Laboratory data

## SiC (ceramic, pressureless sintered, density 3.09 g/cm3)
Measured results
thermal conductivity: 0.43 W/(cm K)

## Fe (99.998+% pure, 300 K)
Measured results
thermal conductivity: 0.803 W/(cm K)

## KCl0.985Br0.015 (15 K)
Measured results
thermal conductivity: 0.69 W/(cm K)

## Cu90Zn10 (maximum of kappa versus temperature, 60 K)
Measured results
thermal conductivity: 1 W/(cm K)

## Bi2Te3 (doped, resistivity 0.0010 ohm cm)
Measured results
thermal conductivity: 0.02 W/(cm K)

## Th0.736U0.264O2 (solid solution, 471.2 K)
Measured results
thermal conductivity: 0.0481 W/(cm K)

## VC (heat-soaked at 1913 C before test, 1229.8 K)
Measured results
thermal conductivity: 0.39 W/(cm K)

## ThO2 (ceramic, hot pressed with 0.5 wt% CaF2, bulk density 9.37 g/cm3, 824.1 K)
Measured results
thermal conductivity: 0.0448 W/(cm K)

## C (Fd-3m, diamond, type IIa, 293 K)
Measured results
thermal conductivity: 25 W/(cm K)

## Pb (373.2 K)
Measured results
thermal conductivity: 0.344 W/(cm K)

## Mg (purity at least 99.9%, 300 K)
Measured results
thermal conductivity: 1.56 W/(cm K)

## Bi2(SnO3)3 (specimen density 7.60 g/cm3, 412.1 K)
Measured results
thermal conductivity: 0.0287 W/(cm K)

## Ti0.01Mg0.73Fe0.33Al1.93O4 (Fd-3m, spinel, 84.1 K)
Measured results
thermal conductivity: 0.036 W/(cm K)

## Bi2Se3 (lattice part, 298 K)
Measured results
thermal conductivity: 0.024 W/(cm K)

## TiO2 (polycrystal, recommended value, 99.5% pure, 98% dense, 1400 K)
Measured results
thermal conductivity: 0.0321 W/(cm K)

## Y3Fe5O12 (zero field, 1.26 mm2 cross-section, along [210], 1.4 K)
Measured results
thermal conductivity: 0.0066 W/(cm K)

## Cu (973 K)
Measured results
thermal conductivity: 3.51 W/(cm K)

## C (Fd-3m, diamond, approximate, extremely pure crystal, 298 K)
Measured results
thermal conductivity: 20 W/(cm K)

## Hg (solid, solid mercury, along a)
Measured results
thermal conductivity: 0.29 W/(cm K)

## Ti (at least 99.9% pure, 1200 K)
Measured results
thermal conductivity: 0.22 W/(cm K)

## Ge (76 K)
Measured results
thermal conductivity: 2.3 W/(cm K)

## C (diamond, approximate, 298 K)
Measured results
thermal conductivity: 20 W/(cm K)

## BaTiO3 (polycrystal, 300 K)
Measured results
thermal conductivity: 0.048 W/(cm K)

## ThO2 (1000 K)
Measured results
thermal conductivity: 0.038 W/(cm K)